Measurements on Na2Se (cubic) yield a unit cell of a = 6.82 Å.

By experiment, one obtains for K0.5Na0.5Ta0.05Nb0.95O3 (ceramic, perovskite, doped with 0.8 mol% Fe) a unit cell of a = 4 Å, b = 3.95 Å, c = 4 Å.

Measurements on Mn3Sn (P63/mmc, Ni3Sn (D0_19) type, single-phase alloy near 21.4 at.% Sn) yield a unit cell of a = 5.66 Å, c = 4.52 Å.

Measurements on ReSi1.75 (triclinic, 300 K) yield a unit cell of a = 3.14 Å, b = 3.12 Å, c = 7.67 Å.

Measurements on Rb11.1Si136 (Fd-3m, powder, clathrate-II) yield a unit cell of a = 14.71 Å.

Measurements on Be2PO4(OH)(H2O)4 (moraesite) yield a unit cell of a = 8.55 Å, b = 12.32 Å, c = 7.16 Å.

By experiment, one obtains for Se (β'-monoclinic, triclinic cell) a unit cell of a = 12.82 Å, c = 9.43 Å.

Measurements on Pb12Sb3As2BiS21 (marcobaldiite, triclinic) yield a unit cell of a = 8.92 Å, b = 29.41 Å, c = 8.53 Å.

By experiment, one obtains for HoNi2B2 (298 K) a unit cell of a = 8.41 Å, b = 5.2 Å, c = 6.91 Å.

Measurements on LuSi2 (P6/mmm, AlB2 type, nominal composition, probably Si-deficient, along c) yield a unit cell of c = 4.05 Å.

By experiment, one obtains for RuP2 (loellingite, 298 K) a unit cell of b = 5.89 Å.

Measurements on Mg2Ce (Fd-3m, C15, phase stable at 615-750 C) yield a unit cell of a = 8.72 Å.

By experiment, one obtains for U3Si2 (tetragonal) a unit cell of a = 7.32 Å, c = 3.89 Å.

By experiment, one obtains for Zr(SO4)2(H2O)4 (powder, orthorhombic) a unit cell of a = 26.11 Å, b = 11.62 Å, c = 5.56 Å.

Measurements on Mg(BH4)2 (P6122, 100 K) yield a unit cell of a = 10.35 Å, c = 37.05 Å.

Measurements on Ba3Mg2Fe24O41 (Z-type hexaferrite) yield a unit cell of a = 5.88 Å, c = 52.11 Å.

By experiment, one obtains for Gd5Si2Ge2 (powder, monoclinic, unique axis c, gamma = 93.19 deg) a unit cell of a = 7.58 Å, b = 14.81 Å, c = 7.78 Å.

Measurements on CeCo12B6 (R-3m, SrNi12B6 type, 298 K) yield a unit cell of a = 9.47 Å.

By experiment, one obtains for WC a unit cell of a = 2.91 Å, c = 2.84 Å.

By experiment, one obtains for Pt4Sn4.4Sb7.6 (Im-3, skutterudite) a unit cell of a = 9.33 Å.

Measurements on UGeTe (tetragonal) yield a unit cell of a = 4.11 Å.

By experiment, one obtains for CeSb0.29Te0.71 (Fm-3m, rocksalt) a unit cell of a = 6.38 Å.

By experiment, one obtains for Pr2O2S (hexagonal) a unit cell of a = 3.97 Å, c = 6.83 Å.

By experiment, one obtains for (NH4)3SbS4 (I-43m) a unit cell of a = 7.94 Å.